composition, source, standard entropy [J/(mol K)]
"AlCl3(H2O)6 (hexagonal, 298 K)", experimental, 318